| formula | Curie temperature [K], experimental |
|---|---|
| CuCr2Se3Br (Fd-3m, spinel) | 274 |
| CoS1.94Se0.06 (bulk, in 1 kOe field) | 100.3 |